Task: give the experimental result for Pd2SnYb (Fm-3m, D0_3 (BiF3 type)).
Answer: superconducting temperature 1.79 K

Task: give the experimental result for NbN (Fm-3m, B1 (NaCl type), under 5% nonmetal vacancies).
Answer: superconducting temperature 17.3 K

Task: give the experimental result for Tl2Ca2Ba2Cu3O10 (tetragonal).
Answer: superconducting temperature 125 K

Task: give the experimental result for Co4Sc5Si10 (Co4Sc5Si10 type, tP38).
Answer: superconducting temperature 5 K

Q: What superconducting temperature has been measured for KC8Hg?
A: 1.93 K.

Q: What superconducting temperature has been measured for YRuB2 (Pnma)?
A: 7.7 K.

Task: give the experimental result for YRu2 (Laves).
Answer: superconducting temperature 2.4 K

Task: give the experimental result for KHgC8 (stage-2 graphite intercalation compound).
Answer: superconducting temperature 1.9 K

Q: What superconducting temperature has been measured for La (β, crystalline)?
A: 6.1 K.

Task: give the experimental result for Pd (film, He-ion irradiated at 4 K, maximum Tc; unirradiated Pd not superconducting).
Answer: superconducting temperature 3.2 K

Q: What superconducting temperature has been measured for V (bcc)?
A: 5.3 K.

Q: What superconducting temperature has been measured for HoMo6S8 (polycrystal, upper transition, reentrant below 0.65 K)?
A: 1.8 K.